Experimental results

Task: give the experimental result for Sm2O2S (for Sm, 298 K).
Answer: effective paramagnetic moment 1.57 μB

Task: give the experimental result for Fe0.059Co0.941As3 (Im-3, skutterudite, after subtracting CoAs3 core diamagnetism, for Fe).
Answer: effective paramagnetic moment 2.06 μB

Q: What effective paramagnetic moment has been measured for TbFe4P12 (Im-3, filled skutterudite, per formula unit, one rare-earth atom, for Tb)?
A: 9.48 μB.

Task: give the experimental result for Pb0.98Mn0.02Se (Curie-Weiss fit 300-650 K, for Mn).
Answer: effective paramagnetic moment 6 μB

Q: What effective paramagnetic moment has been measured for V3O5 (monoclinic, low-temperature, below the 430 K transition, for V)?
A: 2.26 μB.

Q: What effective paramagnetic moment has been measured for Ni0.6088Cu0.3208Si0.0704 (fcc, modified Curie-Weiss fit with Pauli term, for Ni)?
A: 0.6206 μB.

Task: give the experimental result for LiMnPO4 (Pnma, orthorhombic, for Mn).
Answer: effective paramagnetic moment 5.2 μB

Task: give the experimental result for CrBr2(H2O)6 (for Cr, 295 K).
Answer: effective paramagnetic moment 4.9 μB